Laboratory data

compound, source, refractive index
Ge (at 500000 nm), measured, 4
"LiTaO3 (ordinary index, in the basal plane)", measured, 2.2
"Al2O3 (R-3c, corundum, natural ruby and sapphire)", measured, 1.8
"TlV(SO4)2(H2O)12 (cubic alum, medium red light)", measured, 1.5
"BaTiO3 (at 550 nm, tetragonal 4mm, along c)", measured, 2.4
"ZnS (F-43m, at 687 nm, zincblende)", measured, 2.3
"Al4C3 (film, at 700 nm)", measured, 2.8
"NaPO3 (amorphous, at 546.1 nm)", measured, 1.5
"Fe2(SO4)3(H2O)9 (at 589 nm, coquimbite, in the basal plane)", measured, 1.5
"LiNbO3 (at 590 nm, in the basal plane)", measured, 2.3
"Ca2Al2.58Fe0.42Si3O12(OH) (at 589 nm, epidote, middle principal value)", measured, 1.7
"Co2B2O5 (at 589 nm, least principal value)", measured, 1.8
"MgCl2(H2O)6 (at 589 nm, bischofite, least principal value)", measured, 1.5
"P2O5 (at 589 nm, S form, along c)", measured, 1.6
BP, measured, 3
"CaCO3 (Pnma, at 587.57 nm, aragonite, least principal value, 493 K)", measured, 1.5
"ZrSiO4 (I41/amd, at 589 nm, zircon, high (non-metamict) zircon, in the basal plane)", measured, 2
"PbCl2 (film, at 10000 nm)", measured, 2
YAlO3 (along b), measured, 1.9
"MgF2 (amorphous, film, at 550 nm)", measured, 1.4
"NaCaB5O6(OH)6(H2O)5 (at 589 nm, ulexite, mean index)", measured, 1.5
"NaAl(SO4)2(H2O)11 (at 589 nm, mendozite, middle principal value)", measured, 1.5
CdS (visible spectrum), measured, 2.5
"MgTh(NO3)6(H2O)8 (at 589 nm, middle principal value)", measured, 1.5